Laboratory data

compound	effective paramagnetic moment (measured) [μB]
GdVO3 (from susceptibility below the V ordering temperature, for Gd)	7.73
CrF4 (for Cr)	3.02
La(Fe0.88Si0.12)13 (Curie-Weiss fit above Curie temperature, for Fe)	3.2
UCo2Ge2 (I4/mmm, LT, ThCr2Si2 type, for U)	4
La4Ba2Cu2O10 (P4/mbm, ceramic, La 422-phase, tetragonal, sample contains a few impurity phases, for Cu)	1.54
PrAlO3 (powder, Curie-Weiss fit below 325 K, for Pr)	3.58
U0.6Y0.4Ga2 (P6/mmm, AlB2 type, for U)	2.7
GdH2 (apparent moment at ordinary temperatures, for Gd)	7.7
UNi0.8Fe0.2Al (P-62m, powder, ZrNiAl type, modified Curie-Weiss fit above 50 K, for U)	1.9
Cs3CoCl5 (for Co, 298 K)	4.49
K2TcBr6 (for Tc)	3.94
Pd (for Pd, 450 to 1000 K)	1.62
Eu2(SO4)3(H2O)8 (for Eu, 300 K)	3.42
KMoF6 (from Curie-Weiss fit, for Mo)	1.51
CePt2Si2 (for Ce)	2.42
CoS2 (Pa-3, pyrite type, approximate, for Co)	1.84
K5Ti(CN)8 (for Ti, 294 K)	1.74
KMn0.66Ni0.34F3 (average over Mn and Ni)	5.17
ErRhSn (Fe2P type, for Er)	9.7
Nd2O3 (for Nd, 298 K)	3.71
NpAs (Fm-3m, NaCl type, for Np)	2.6
NH4FeF4 (powder, Curie-Weiss fit above 400 K, for Fe)	5.97
CsMnF5 (approximate value, for Mn)	3.9
La12Fe57.5As41 (Pmmn, modified Curie-Weiss fit 150-300 K, 0.5 T parallel to ac plane, for Fe)	1.13
GdB6 (for Gd)	7.98
Fe0.007Cu0.993 (spin-glass alloy, clusters may enhance moment, for Fe)	6
CeRh0.25Pd0.75Sn (P-62m, polycrystal, ZrNiAl type, preferentially oriented grains, fit above 100 K, for Ce, along c)	2.5
Nd2S3 (α, for Nd)	3.4
Mn0.103Cu0.897 (spin-glass alloy, clusters may enhance moment, for Mn)	11
K2RhF6 (for Rh, 295 K)	1.95
K3Mn(CN)6 (for Mn)	3.18
Ti5O9 (per Ti atom, Curie-Weiss fit with temperature-independent term, above the transition up to 500 K, for Ti)	0.245